What is the band gap of AuSn? It has none, as it is a metal.

CsInSn2S6 has a 2.47 eV band gap.

Mg2SnS4 possesses a band gap of around 2.05 eV.

CdSnSBr2 is a semiconductor. Its band gap is approximately 2.72 eV.

The conduction band of Li2ZnSnSe4 lies around 2.0 eV above its valence band.

For AgGaSnSe4, E_g = 1.7 eV.